Ni12P5 (powder, LT, Ni12P5 type) by measurement -> unit cell c = 5.071 Å
Yb4Bi2Te (I-43d, anti-Th3P4 type) by measurement -> unit cell a = 9.571 Å
FeGeF6(H2O)6 (R-3m) by measurement -> unit cell a = 9.7 Å, c = 9.75 Å
HfC (face-centered cubic) by measurement -> unit cell a = 4.64 Å
TbB12 (Fm-3m, UB12 type) by measurement -> unit cell a = 7.505 Å
FeIn2S4 (Fd-3m, spinel, 298 K) by measurement -> unit cell a = 10.61 Å
Cu3Se2 (umangite, orthorhombic cell) by measurement -> unit cell a = 4.28 Å, b = 6.4 Å
NaDyTiO4 (tetragonal) by measurement -> unit cell a = 3.77 Å, c = 12.22 Å
Cs2NaNiF6 (R-3m, 12L elpasolite, Cs2NaCrF6 type) by measurement -> unit cell a = 6.2 Å, c = 30.03 Å
Pb3Y(PO4)3 (I-43d, powder, eulytite) by measurement -> unit cell a = 10.297 Å
KCaPO4 (orthorhombic) by measurement -> unit cell a = 9.76 Å, b = 7.625 Å, c = 5.491 Å
BaY0.5Ta0.5O3 ((NH4)3FeF6 type) by measurement -> unit cell a = 8.433 Å
SbI3 (R-3, powder, trigonal (red), AsI3 type, 298 K) by measurement -> unit cell a = 7.485 Å, c = 20.93 Å
BaMoO4 (powder, tetragonal, solid-state reaction at 900 C for 15 h) by measurement -> unit cell a = 5.608 Å, c = 12.702 Å
Co(NO)2(S3N) by measurement -> unit cell a = 6.164 Å, b = 15.32 Å, c = 7.349 Å
CaMgAsO4F (tilasite) by measurement -> unit cell a = 7.553 Å, b = 8.951 Å, c = 6.701 Å
Th (β, bcc, 1723 K) by measurement -> unit cell a = 4.11 Å
VC (Fm-3m, B1) by measurement -> unit cell a = 4.165 Å
K1.33Fe10.27Cd0.73O16.87 (R-3m, β"-alumina type) by measurement -> unit cell a = 6 Å, c = 35.908 Å
Zn4Si2O7(OH)2(H2O) (hemimorphite, 573 K) by measurement -> unit cell a = 8.268 Å, b = 10.784 Å, c = 5.113 Å
PuO2F2 (rhombohedral) by measurement -> unit cell a = 4.154 Å, c = 15.84 Å
CrSb (β hP4) by measurement -> unit cell a = 4.14 Å
PbAl2(CO3)2(OH)4(H2O) (dundasite) by measurement -> unit cell c = 5.61 Å
Ca5Ag3 (tetragonal) by measurement -> unit cell a = 8.039 Å, c = 15.011 Å